| compound | Young's modulus [GPa], experimental |
|---|---|
| BN (ceramic, α, hot-pressed, perpendicular to pressing direction, 298 K) | 33.73 |
| WC (1003 K) | 690 |
| AlN (whisker, along its axis) | 340 |
| Mo (Im-3m, bcc) | 325 |